FeTi
Band gap: 0 eV

Ti3Ir
Band gap: 0 eV

BaTi4O9
Band gap: 3.7 eV

Fe2TiO5
Band gap: 2.2 eV

K0.5Bi0.5TiO3
Band gap: 3.01 eV

TiOCl
Band gap: 1.8 eV